Band gap
- La3Rh4Pb13: 0 eV
- LaOs4P12: 0 eV